Experimental results

In the laboratory, Tm (293 K) shows a density of 9321 kg/m³.
In the laboratory, In (face-centered tetragonal, 293 K) shows a density of 7280 kg/m³.
In the laboratory, Pt0.6634Ir0.3366 (293 K) shows a density of 21870 kg/m³.
In the laboratory, Si (273 K) shows a density of 2333 kg/m³.